Reported measurements

Researchers measured SiO2 (α-tridymite (high-temperature form), metastable melting of tridymite) and found that its melting point is 1670 °C.